composition	superconducting temperature (lab-measured) [K]
Hg0.7Cr0.3Sr2Ca2Cu3O8.15 (polycrystal, 1223, onset, nominal starting composition, high-pressure synthesised)	98
Bi0.26Tl0.74 (disordered state, not confirmed by diffraction)	4.4
Ba2YCu3O6.7 (approximate value, oxygen-ordered with doubled c axis)	60
HgBa2Ca2Cu3O8 (Hg-1223, almost optimally doped)	131
Nb0.2Ta0.2Ti0.2Zr0.2Ge0.2 (bcc)	8.4
Nb0.75Mo0.25 (Im-3m, bcc)	3.4
Nb55Rh45 (amorphous, onset, metallic glass)	4.8
Nb0.533Zr0.396Ta0.071 (bcc)	10
Ta34Nb33Hf8Zr14Ti11 (approximate value)	7.3
La0.93Eu0.93Sr0.14CuO4 (P4/nmm, T* structure)	25
TlBa2Ca3Cu4O11	112
Nb0.67Hf0.11Zr0.11Ti0.11 (bcc)	9.2
Ga	1.1
Nb25Mo10Re35Ru20Rh10 (I-43m, α-Mn type)	5.1
B2LuRu (LuRuB2 type (oP16))	9.9
NbN (film, thin film directly on GaAs)	9
C8.8K (Grafoil-based intercalation compound, half of perfect diamagnetism)	0.12
PdAuScAl (polycrystal, onset, in 2.5 mT, Pd-Au disordered)	2.9
Bi2Sr2CaCu2O8.18 (ceramic, onset, oxygen content estimated from resistivity)	90
Pt3Ta7 (P42/mnm, D8_b (sigma, FeCr type))	1.5
LaRu4As12 (filled skutterudite)	10
In (zero magnetic field)	3.4
Li0.35HfNCl (β)	26
YBa2Cu3O6.5	52
Pd5As2 (hexagonal)	0.46
Zr (α, hexagonal)	0.53
V3Ir (Pm-3n, A15)	1.4
In (f.c.t.)	3.4
Ba2Ti2Fe2As4O (22241, no extrinsic doping)	21
YRu2B2C (I4/mmm, LuNi2B2C type)	9.7
Be (film, approximate, depends on film formation temperature)	6
HgBa2Ca2Cu3O8 (Hg-1223, oxygen content 8+delta)	135